Measured properties

According to lab measurements, P4O6 (298 K) has a density of 2130 kg/m³.
In the laboratory, PbMg0.2333Nb0.4667Ti0.3O3 (298 K) shows a density of 8040 kg/m³.
According to lab measurements, Gd (polycrystal, 1000 K) has a density of 7818 kg/m³.
According to lab measurements, Si (intrinsic, pure) has a density of 2329 kg/m³.
In the laboratory, Zn(NO3)2(H2O)6 shows a density of 2015 kg/m³.
In the laboratory, CuFeS2 (I-42d, chalcopyrite) shows a density of 4100 kg/m³.
In the laboratory, Zn (cast, 298 K) shows a density of 7130 kg/m³.
According to lab measurements, LaCoO3 (theoretical density from lattice constants, 298 K) has a density of 7280 kg/m³.